Reported measurements

composition	unit cell (lab-measured)
RbTiOAsO4	b = 6.668 Å
Co5Br(OH)9	a = 3.14 Å, c = 24.8 Å
KFe3(SO4)2(OH)6 (jarosite)	a = 7.3 Å, c = 17.21 Å
(NH4)5V3BP3O19(H2O) (triclinic)	a = 8.986 Å, b = 9.177 Å, c = 13.656 Å
CdGeAs2	a = 5.94 Å
Cu2SiS3 (monoclinic)	b = 11.225 Å
Cu1.8Mo6S8	a = 9.55 Å, c = 10.22 Å
Zn2GaSe3I (cubic)	a = 5.595 Å
CuAu (orthorhombic)	a = 3.676 Å, b = 3.956 Å, c = 39.72 Å
BaSO4 (barytes)	a = 8.878 Å, b = 5.45 Å
Nb2SiTe4 (monoclinic)	a = 14.216 Å, c = 6.336 Å
Sn (FCC)	a = 6.491 Å
FeNiGe (P63/mmc, NiAs type)	a = 4.01 Å
(Pr0.9La0.1)2(Ni0.74Cu0.21Ga0.05)O4.0154 (I4/mmm, K2NiF4 type, 1288.8 K)	a = 3.875 Å, c = 12.738 Å
PbGeS3 (monoclinic)	a = 7.27 Å
Na8Al6Si6O24Cl2 (sodalite, synthetic, prepared at 900 C in nitrogen)	a = 8.89 Å
Cs3VCl6(H2O)4	a = 8.354 Å, b = 17.666 Å, c = 6.044 Å
HoNiSn (TiNiSi type)	a = 7.063 Å, b = 4.438 Å, c = 7.64 Å
TiN0.26 (hexagonal)	a = 2.956 Å, c = 4.765 Å
Mn2Th (P63/mmc, MgZn2 type (C14))	a = 5.476 Å, c = 8.931 Å
Fe2O3 (P43212, maghemite, tetragonal supercell)	a = 8.34 Å, c = 24.996 Å
CsHg(NO2)3 (Pm-3m, perovskite)	a = 5.48 Å
OsSbSe (arsenopyrite type, 298 K)	a = 6.391 Å
CoSO4(H2O)7 (bieberite)	a = 14.04 Å, b = 6.5 Å, c = 10.92 Å
AlO(OH) (diaspore, 298 K)	a = 4.401 Å, b = 9.421 Å, c = 2.845 Å
YbTiO3 (powder, orthorhombic, Pbnm, 298 K)	a = 5.288 Å, b = 5.638 Å, c = 7.585 Å
Au (298 K)	a = 4.079 Å
Mg3Si4O10(OH)2 (talc, monoclinic)	a = 5.26 Å, b = 9.1 Å, c = 18.81 Å
Cr3Si (Pm-3n, A15)	a = 4.555 Å
Tl (Im-3m, β, bcc)	a = 3.88 Å
C (Fd-3m, diamond, natural specimen, 298 K)	a = 3.567 Å
Pb2Dy8(SiO4)6O2 (P63/m, apatite)	a = 9.47 Å, c = 6.87 Å